Laboratory data

By experiment, one obtains for CaCO3 (at 656 nm, aragonite, greatest principal value) a refractive index of 1.682. By experiment, one obtains for MnAl2Si2O6(OH)4 (at 589 nm, carpholite) a refractive index of 1.629. Measurements on Mg6Al2(CO3)(OH)16(H2O)4 (at 589 nm, hydrotalcite, along c, 298 K) yield a refractive index of 1.498. Measurements on Rb2Mg(SO4)2(H2O)6 (at 434 nm, greatest principal value) yield a refractive index of 1.4876. Measurements on CaAl2Si2O8 (at 589 nm, anorthite, greatest principal value) yield a refractive index of 1.586. By experiment, one obtains for KBr (at 404.656 nm, 295.15 K) a refractive index of 1.5898. Measurements on Al2O3 (at 589 nm, α, corundum, along c) yield a refractive index of 1.76. By experiment, one obtains for CaCO3 (at 500 nm, calcite, in the basal plane) a refractive index of 1.665.